Measured properties

Li2MnCl4 (congruent) was studied experimentally, and its melting point equals 553 °C. As measured, ZrB2 is found to have a melting point of 3245 °C. As measured, NO (solid, triple point) is found to have a melting point of -163.65 °C. AgNO3 was studied experimentally, and its melting point equals 208.5 °C. Al2O3 (approximate) was studied experimentally, and its melting point equals 2100 °C. As measured, Na3Hg (incongruent (peritectic)) is found to have a melting point of 34 °C. Ca(NO3)2(H2O)3 (congruent) was studied experimentally, and its melting point equals 51.1 °C. As measured, B (β rhombohedral) is found to have a melting point of 2092 °C. TiB2 (hexagonal) was studied experimentally, and its melting point equals 3230 °C. As measured, Au (gold fixed point of the International Temperature Scale) is found to have a melting point of 1063 °C. In2Te3 (sphalerite) was studied experimentally, and its melting point equals 667 °C. As measured, YI3 is found to have a melting point of 1004 °C.